Reported measurements

Measurements on Pd (Fm-3m, fcc, 293 K) yield a unit cell of a = 3.88 Å.

By experiment, one obtains for Rh3Al (Pm-3m, Cu3Au type) a unit cell of a = 3.81 Å.

By experiment, one obtains for PbSe (Fm-3m, NaCl type, 300 K) a unit cell of a = 6.12 Å.

By experiment, one obtains for (H3O)Fe3(SO4)2(OH)6 (hydronium jarosite, synthetic) a unit cell of c = 17.01 Å.

By experiment, one obtains for CuI (F-43m, zincblende) a unit cell of a = 6.1 Å.

Measurements on SrTiO3 (Pm-3m, cubic perovskite) yield a unit cell of a = 3.9 Å.

Measurements on Ag3AsS3 (proustite) yield a unit cell of a = 10.74 Å, c = 8.66 Å.

Measurements on Ni49.9Mn28.5Ga21.6 (polycrystal, 7M martensite, monoclinic, at low temperature) yield a unit cell of a = 4.25 Å, b = 5.53 Å, c = 42.34 Å.

By experiment, one obtains for CsCrP2O7 a unit cell of a = 7.71 Å, b = 9.92 Å, c = 8.36 Å.

Measurements on NbF4 (I4/mmm, tetragonal SnF4 type) yield a unit cell of a = 4.08 Å, c = 8.16 Å.

By experiment, one obtains for Cu6.743In2.725Sb (orthorhombic) a unit cell of a = 5.18 Å, b = 7.41 Å, c = 8.57 Å.

By experiment, one obtains for AuAl2 (Fm-3m, fluorite) a unit cell of a = 6.01 Å.

By experiment, one obtains for (N4O6)(Fe(NO3)4)2 a unit cell of a = 10.42 Å, b = 19.93 Å, c = 14.44 Å.

By experiment, one obtains for NH4CuSnF7(H2O)4 (P4/n) a unit cell of a = 7.74 Å, c = 8.42 Å.

Measurements on CuAlS2 (I-42d, chalcopyrite) yield a unit cell of a = 5.33 Å, c = 10.44 Å.

By experiment, one obtains for TlNdTe2 (R-3m, α-NaFeO2 type) a unit cell of a = 4.56 Å, c = 24.22 Å.

Measurements on SiO2 (low quartz, natural, Herkimer, colorless, 298 K) yield a unit cell of a = 4.91 Å, c = 5.41 Å.

By experiment, one obtains for BaRh0.5Nb0.5O3 (Fm-3m, (NH4)3FeF6 type) a unit cell of a = 8.17 Å.

Measurements on U4O9 (cubic) yield a unit cell of a = 21.77 Å.

By experiment, one obtains for NaO2 (orthorhombic) a unit cell of a = 4.26 Å, b = 5.54 Å, c = 3.44 Å.

Measurements on Mn (P4132, β, phase stable 1000-1368 K) yield a unit cell of a = 6.36 Å.

By experiment, one obtains for Cd3SiO5 (P4/nmm) a unit cell of a = 6.83 Å, c = 4.95 Å.

Measurements on Al2SiO5 (andalusite) yield a unit cell of a = 7.79 Å, b = 7.9 Å, c = 5.55 Å.

Measurements on Cs3Pt(CN)4(H(SO4)2)0.46 (triclinic) yield a unit cell of a = 5.78 Å, b = 9.57 Å, c = 14.5 Å.

By experiment, one obtains for SiO2 (P3221, α-quartz) a unit cell of a = 4.92 Å, c = 5.41 Å.

By experiment, one obtains for Hg2SO4 a unit cell of a = 8.37 Å, b = 4.43 Å, c = 6.28 Å.

By experiment, one obtains for Cu0.507Pb8.73Sb8.15I1.6S20.0 a unit cell of b = 4.11 Å, c = 21.99 Å.

Measurements on AgI (F-43m, miersite, zincblende) yield a unit cell of a = 6.5 Å.

By experiment, one obtains for XeF5AsF6 (monoclinic) a unit cell of a = 5.89 Å, b = 16.56 Å, c = 8.05 Å.

Measurements on Ti3B4 (D7_b, Ta3B4 type) yield a unit cell of a = 3.26 Å, b = 13.73 Å, c = 3.04 Å.

By experiment, one obtains for Ba2Na4CeFeNb2Si8O28(H2O)5 (P63/mcm, ilimaussite) a unit cell of a = 10.8 Å, c = 20.31 Å.

Measurements on Na8Cl2Al2Be2Si8O24 (I-4, tugtupite) yield a unit cell of a = 8.64 Å, c = 8.87 Å.